Cs₂ZnGe₃Se₈
Band gap: 2.31 eV

Cu₂ZnSnSe₄
Band gap: 1.0 eV

ZnGa₂Se₄
Band gap: 2.2 eV

CeZn
Band gap: 0 eV